Cs2O2 (298.15 K) by measurement -> formation enthalpy -497.87 kJ/mol
Al2SiO5 (P-1, kyanite, optimised to fit calorimetry and reversal experiments, 298 K) by measurement -> formation enthalpy -2593 kJ/mol
TlNO2 (cubic, 298 K) by measurement -> formation enthalpy -142 kJ/mol
Cr2S3 (298.15 K) by measurement -> formation enthalpy -432.3 kJ/mol
PtS (cooperite, 298.15 K) by measurement -> formation enthalpy -82.4 kJ/mol
PbSe (cubic, 298 K) by measurement -> formation enthalpy -100 kJ/mol
Na2S2O3 (P21/c, 298 K) by measurement -> formation enthalpy -1117 kJ/mol
HgS (F-43m, metacinnabar, 298.15 K) by measurement -> formation enthalpy -46.735 kJ/mol
ZrBr4 (cubic, 298 K) by measurement -> formation enthalpy -759.8 kJ/mol
AlNi (β′, 298 K) by measurement -> formation enthalpy -118 kJ/mol
P4O10 (hexagonal, relative to white P, 298.15 K) by measurement -> formation enthalpy -2984 kJ/mol
TiO2 (from enthalpy of combustion of the metal) by measurement -> formation enthalpy -944.7 kJ/mol
XeF2 (tetragonal) by measurement -> formation enthalpy -176 kJ/mol
Pd4S (298 K) by measurement -> formation enthalpy -69.036 kJ/mol
MnO2 (298 K) by measurement -> formation enthalpy -519.7 kJ/mol
CoAl by measurement -> formation enthalpy -110 kJ/mol
Ni(OH)3 (precipitated, 298 K) by measurement -> formation enthalpy -669 kJ/mol
NiO (298 K) by measurement -> formation enthalpy -244.35 kJ/mol
FeCl3 (molysite, 298.15 K) by measurement -> formation enthalpy -399.5 kJ/mol
FeBr2 (trigonal) by measurement -> formation enthalpy -250 kJ/mol
As2O5(H2O)4 (298.15 K) by measurement -> formation enthalpy -2104.6 kJ/mol
SrUO3.873 (α, 298.15 K) by measurement -> formation enthalpy -1971.6 kJ/mol
Li4Pb (γ) by measurement -> formation enthalpy -176 kJ/mol
CaBr2 (orthorhombic, 298 K) by measurement -> formation enthalpy -672.4 kJ/mol